{"formula": "BaF2 (Hill average of single-crystal elastic constants, 298 K)", "source": "experimental", "shear modulus [GPa]": 25.5}
{"formula": "Ni", "source": "experimental", "shear modulus [GPa]": 88.2}
{"formula": "Ni (typical value)", "source": "experimental", "shear modulus [GPa]": 76}
{"formula": "Co74Fe6B20 (amorphous, 298 K)", "source": "experimental", "shear modulus [GPa]": 66.7}
{"formula": "Al2O3 (R-3c, corundum)", "source": "experimental", "shear modulus [GPa]": 147}
{"formula": "SrF2 (polycrystal, cubic, 293 K)", "source": "experimental", "shear modulus [GPa]": 35}
{"formula": "SiO2", "source": "experimental", "shear modulus [GPa]": 44}
{"formula": "Ca3Cr2Si3O12 (uvarovite, garnet, 298 K)", "source": "experimental", "shear modulus [GPa]": 92}
{"formula": "Ca10Mg2Al4(SiO4)5(Si2O7)2(OH)4 (vesuvianite, isotropic average, 298 K)", "source": "experimental", "shear modulus [GPa]": 55.5}
{"formula": "BeO (density 2.84 g/cm3, not fully dense)", "source": "experimental", "shear modulus [GPa]": 143}
{"formula": "UO2 (Fm-3m, fluorite)", "source": "experimental", "shear modulus [GPa]": 74.2}
{"formula": "GaAs (isotropic average)", "source": "experimental", "shear modulus [GPa]": 46.6}
{"formula": "Pb (291 K)", "source": "experimental", "shear modulus [GPa]": 7.5}
{"formula": "Mg2SiO4 (olivine, Hill average of single-crystal constants, 298 K)", "source": "experimental", "shear modulus [GPa]": 81.2}
{"formula": "Ir", "source": "experimental", "shear modulus [GPa]": 217}
{"formula": "CaCO3 (R-3c, calcite, isotropic average, 298 K)", "source": "experimental", "shear modulus [GPa]": 32}